formula & method & Schottky barrier for electrons [eV] \\
\hline
CdS (with Te) & experiment & 1.1 \\
GaAs (film, 1e+16 carriers per cm³, n-type, polycrystalline film, after 20 min anneal at 250 C, interface reacted, with Au) & experiment & 0.71 \\
GaAs (n-type; average where reported values spread, with Sn, 300 K) & experiment & 0.82 \\
SrTiO3 (Nb-doped, TiO2-terminated interface, local barrier, with SrRuO3, 300 K) & experiment & 1.11 \\
SiC (P63mc, (000-1) face, 6H, n-type, C face, with Au, 300 K) & experiment & 1.3 \\
SiC (P63mc, 6H, n-type, N-doped 3.3e17 cm-3, chemically etched basal face, evaporated Au, zero-bias image-force lowering subtracted, with Au, 300 K) & experiment & 1.41 \\
GaN (film, 5e+17 carriers per cm³, n-type, MBE, surface oxidised in O2 at 700 C, with Pt) & experiment & 0.8 \\
GaAs ((100) face, sputtered and/or annealed clean surface, with W) & experiment & 0.94 \\
Si ((111) face, n-type, with MoSi2) & experiment & 0.68 \\
GaAs ((110) face, n-type, clean UHV-cleaved surface, unannealed, with Cr, C-V) & experiment & 0.74 \\
SiC (P63mc, 4H, interdigitated contact, ideality factor 1.04, with Ni2Si) & experiment & 1.66 \\
GaAs ((100) face, thin native oxide at interface, with Pd) & experiment & 0.84 \\
Si ((100) face, n-type, no intentional heat treatment, interface may contain Pd2Si, with Pd) & experiment & 0.74 \\
SiC (F-43m, 3C, n-type, as-deposited contact, with Co) & experiment & 0.69 \\
GaN (film, 8e+17 carriers per cm³, n-type, MBE, N face, HF vapor treated, with Pt) & experiment & 0.9 \\
SiC (P63mc, 4H, n-type, approximate, silicide formed by thermal reaction of Ni film, with Ni2Si) & experiment & 1.6 \\